UB2C (β) | experimental | magnetic order ferromagnetic
NaCrGe2O6 (monoclinic pyroxene) | experimental | magnetic order ferromagnetic
Mn3GaC (100 K) | experimental | magnetic order antiferromagnetic
Eu3SiO5 | experimental | magnetic order ferromagnetic
(VO)3(Cr(CN)6)2(H2O)13.5 | experimental | magnetic order ferrimagnetic
Ca2FeOsO6 (P21/c) | experimental | magnetic order ferrimagnetic
Fe (α, bcc) | experimental | magnetic order ferromagnetic
HoAl (Pbcm) | experimental | magnetic order ferrimagnetic